CuO (monoclinic) by measurement -> unit cell a = 4.684 Å, b = 3.425 Å, c = 5.129 Å
Ba(Na0.25Ta0.75)O3 (perovskite) by measurement -> unit cell a = 4.137 Å
AgCl (298 K) by measurement -> unit cell a = 5.549 Å
MnBi (P63/mmc, NiAs type) by measurement -> unit cell a = 4.3 Å, c = 6.12 Å
LaMnO3 (orthorhombic) by measurement -> unit cell c = 5.532 Å
HAl11O17 (P63/mmc, β-alumina, nearly stoichiometric, somewhat defective, from thermal decomposition of ammonium β-alumina) by measurement -> unit cell c = 22.657 Å
SrMn2Si2O7(OH)2(H2O) (hennomartinite) by measurement -> unit cell a = 6.255 Å, b = 9.034 Å, c = 13.397 Å
Sr0.88Nd0.12CuO2 (P4/mmm, infinite layer) by measurement -> unit cell a = 3.935 Å, c = 3.413 Å
FeTe2 (Pa-3, pyrite, synthesized under high pressure) by measurement -> unit cell a = 6.294 Å
Yb2S3 (orthorhombic) by measurement -> unit cell a = 6.78 Å, b = 9.95 Å, c = 3.61 Å
LaTi2O4 (powder, K2NiF4 type, orthorhombically distorted) by measurement -> unit cell a = 3.9 Å, b = 3.95 Å, c = 12.8 Å
U3O8 (orthorhombic) by measurement -> unit cell a = 6.704 Å